Experimental results

RbF (290 K) by measurement -> static permittivity 6.48